Measured properties

When Ge25Sb15Se60 (film, extrapolated to infinite wavelength, single-oscillator relation) is measured, the electronic permittivity is 8.73.
Researchers measured GaN (film, along c) and found that its electronic permittivity is 5.07.